Measured properties

- Be4Si2O7(OH)2 (Cmc21, at 589 nm, bertrandite, greatest principal value): refractive index (lab-measured) 1.6
- ZnS (at 13000 nm): refractive index (lab-measured) 2.1
- ZrO2 (film, at 400 nm, depends on deposition conditions): refractive index (lab-measured) 2.1
- NH4Sm(SO4)2(H2O)4 (n_x of biaxial crystal, least principal value): refractive index (lab-measured) 1.5
- Ca4Al2SO4(OH)12(H2O)6 (at 589 nm, in the basal plane): refractive index (lab-measured) 1.5
- YAlO3 (at 365 nm): refractive index (lab-measured) 1.9
- Na4P2O7(H2O)10 (at 535 nm, monoclinic, greatest principal value): refractive index (lab-measured) 1.5
- C (Fd-3m, at 10000 nm, diamond, natural diamond): refractive index (lab-measured) 2.4
- Ni (at 2480 nm): refractive index (lab-measured) 4
- Xe (at 589 nm, solid, 80 K): refractive index (lab-measured) 1.5
- MnCO3 (R-3c, at 589 nm, rhodochrosite, in the basal plane): refractive index (lab-measured) 1.8
- Na2Mg(SO4)2(H2O)4 (at 589 nm, bloedite, greatest principal value): refractive index (lab-measured) 1.5
- AgGaSe2 (I-42d, chalcopyrite): refractive index (lab-measured) 2.6
- KSiLaO4 (at 589 nm, in the basal plane): refractive index (lab-measured) 1.9
- Mg5Al(OH)8Si3AlO10 (at 589 nm, clinochlore, middle principal value): refractive index (lab-measured) 1.6
- H2O (at 589 nm, ice I, hexagonal, along c, 270 K): refractive index (lab-measured) 1.3
- NaNO3 (at 589 nm, nitratite, along c): refractive index (lab-measured) 1.3
- Na1.67Mg0.67Al10.33O17 (β''-alumina, in the basal plane): refractive index (lab-measured) 1.7